Reported measurements

When ThC2 (γ, cubic, high-temperature phase, stable above 1497 C) is measured, the unit cell is a = 5.808 Å.
When CsAg(PO3)2 is measured, the unit cell is a = 7.398 Å, b = 13.602 Å, c = 6.434 Å.
Researchers measured Al2BeO4 (orthorhombic) and found that its unit cell is a = 4.429 Å, b = 9.409 Å, c = 5.481 Å.
Researchers measured K4MnCl6 and found that its unit cell is a = 11.93 Å, c = 14.78 Å.
When Rb4Ag4Sn2(P2Se6)3 (monoclinic, 148 K) is measured, the unit cell is a = 11.189 Å, b = 7.688 Å, c = 21.85 Å.
Researchers measured Li80.7H4.9Na0.4Al86Si106O384 (powder, zeolite X, anhydrous (dehydrated) zeolite, 298 K) and found that its unit cell is a = 24.672 Å.
Researchers measured BaFeO2F (P63/mmc, 6H perovskite) and found that its unit cell is a = 5.763 Å, c = 14.212 Å.
When Ag75Au5Sb20 (powder, Cu3Ti type) is measured, the unit cell is a = 2.969 Å, b = 5.16 Å, c = 4.757 Å.
Researchers measured InFe2O4 (R-3m, (1,1)-type) and found that its unit cell is c = 26.2 Å.
When PbLiPO4 is measured, the unit cell is a = 7.945 Å, b = 18.46 Å, c = 4.928 Å.
When B50C2 (P42/nnm, α-tetragonal boron type) is measured, the unit cell is a = 8.722 Å, c = 5.08 Å.
When Zr0.99Nd0.01SiO3.995 (I41/amd, ceramic, zircon) is measured, the unit cell is a = 6.602 Å, c = 5.979 Å.